| formula | superconducting temperature [K], lab-measured |
|---|---|
| Rh0.24Sc0.76 | 0.92 |
| Sr0.6La0.4Fe2As2 (122-type) | 22 |
| Ag0.438Hg0.562 (D8_1,2,3, complex bcc) | 0.64 |
| La1.85Sr0.15CuO4 (onset) | 41 |
| HoMo6S8 (Chevrel phase, upper transition, re-entrant superconductor) | 1.8 |
| AlTh2 (I4/mcm, C16) | 0.09 |
| Mo6Se7Br (R-3, Chevrel) | 7.1 |
| GdBa2Cu3O6.5 (approximate, oxygen deficiency about 0.5) | 40 |
| (Pb0.5Cu0.5)(Eu0.75Ce0.25)2(Sr0.875Nd0.125)2Cu2O9 (ceramic, 1222, onset, oxygen content approximate, nearly single-phase) | 32 |
| Cu25Zr75 (amorphous, metallic glass) | 3.18 |
| Pt3Y7 | 0.82 |
| YBa2Cu3O7 (film, orthorhombic, resistive transition, zero resistance at 86 K, on (100) MgO) | 91 |
| Ti0.5Zr0.5 | 1.6 |
| YAlAu2 (CsCl type) | 1.9 |
| ErBaSrCu3O7 (Pmmm, multiphase sample, approximate maximum value) | 82 |
| HgBa2Ca2Cu3O8 (Hg-1223, bulk sample, oxygen content near optimum) | 135 |
| C8CsBi0.55 (β, stage 2) | 2.7 |
| Y2Ba4Cu7O15 (nominal oxygen content) | 90 |
| La1.85Sr0.15CuO4 (T) | 38 |
| La1.85Sr0.15CuO4 (approximate maximum, optimal doping) | 38 |
| NbC (Fm-3m, B1 (NaCl type), 2% nonmetal vacancies) | 11.1 |
| Y0.8Ca0.2Ba2Cu2.85Ni0.15O7 (ceramic, oxygen-defect perovskite, oxygen content 7-delta) | 75.8 |
| Nb3Sn (Pm-3n, film, A15, vapour-diffused coating on Nb cavity) | 18 |
| Mo0.75Re0.25 (bcc, approximate) | 10 |
| ErBa2Cu3O6.82 (orthorhombic, resistive midpoint, as grown in O2) | 92.4 |
| Sr2RuO4 (layered tetragonal perovskite, approximate value) | 1.4 |
| Tl2Ba2CaCu2O8 | 112 |
| Ti75Nb24Ta1 (polycrystal, nominal composition, cast and homogenized) | 7.4 |
| Os2Y (P63/mmc, C14) | 4.7 |
| UCoGe | 0.7 |
| Tl2Ba2CaCu2O8 (Tl-2212) | 111 |
| SrTiO3 (doping not stated; varies between samples) | 0.43 |